UN (Fm-3m, rock-salt, at theoretical density, 1273 K) | experimental | thermal conductivity 0.25 W/(cm K)
Au (high-purity, 300 K) | experimental | thermal conductivity 3.17 W/(cm K)
Tc (polycrystal, 373.2 K) | experimental | thermal conductivity 0.501 W/(cm K)
KH2AsO4 (tetragonal, along a, 142.6 K) | experimental | thermal conductivity 0.0147 W/(cm K)
Al2O3 (ceramic, alumina substrate) | experimental | thermal conductivity 0.3 W/(cm K)
SiO2 (amorphous, fused silica, recommended values, high-purity clear fused, 500 K) | experimental | thermal conductivity 0.0162 W/(cm K)
Si (Fd-3m, diamond, 300 K) | experimental | thermal conductivity 1.412 W/(cm K)
U3Si (298 K) | experimental | thermal conductivity 0.15 W/(cm K)
KCl (77 K) | experimental | thermal conductivity 0.325 W/(cm K)
LiNbO3 (300 K) | experimental | thermal conductivity 0.042 W/(cm K)
B4C (ceramic, hot-pressed, density 2.5 g/cm3, 2580.4 K) | experimental | thermal conductivity 0.165 W/(cm K)
Cu (300 K) | experimental | thermal conductivity 3.982 W/(cm K)
SiC (P63mc, 4H, heavily nitrogen-doped substrate, along c, 298 K) | experimental | thermal conductivity 3.3 W/(cm K)
Cr (573 K) | experimental | thermal conductivity 0.85 W/(cm K)
ZrN (ceramic, pressed and sintered, density 6.84 g/cm3, 745.4 K) | experimental | thermal conductivity 0.107 W/(cm K)
C (diamond, type IIb, 298.2 K) | experimental | thermal conductivity 13.6 W/(cm K)
Sb | experimental | thermal conductivity 0.2 W/(cm K)
ZnS (F-43m, zincblende, 300 K) | experimental | thermal conductivity 0.27 W/(cm K)
Fe3O4 (magnetite, annealed, vacancy concentration 2e17 cm-3, 195.8 K) | experimental | thermal conductivity 0.071 W/(cm K)
C (Fd-3m, film, diamond, ultrananocrystalline film, grain-boundary limited, 298 K) | experimental | thermal conductivity 0.1 W/(cm K)
Ni (purity at least 99.9%, 80 K) | experimental | thermal conductivity 1.93 W/(cm K)
Mo (purity at least 99.9%, 2 K) | experimental | thermal conductivity 0.292 W/(cm K)
Mo (293 K) | experimental | thermal conductivity 1.3 W/(cm K)
ZnS (CVD material) | experimental | thermal conductivity 0.17 W/(cm K)